Mo by measurement -> melting point 2863 K
ZrBe13 (cubic) by measurement -> melting point 2200 K
Y3Al5O12 by measurement -> melting point 2200 K
SeO2 (under own vapour pressure, about 9 bar) by measurement -> melting point 662.5 K
EuCl3 by measurement -> melting point 896.15 K
H2 (solid) by measurement -> melting point 13.81 K
W2C by measurement -> melting point 3130 K
LiInS2 by measurement -> melting point 1273 K
W (Im-3m, bcc) by measurement -> melting point 3695 K
K8Th(MoO4)6 (incongruent) by measurement -> melting point 1011 K
MgO (magnesia) by measurement -> melting point 3100 K
FeB by measurement -> melting point 1925 K
P (cubic P4) by measurement -> melting point 317.29 K
LiI(H2O)3 by measurement -> melting point 348 K
ZrO2 (ceramic, TZP ceramic) by measurement -> melting point 2960 K
Sm (β) by measurement -> melting point 1345 K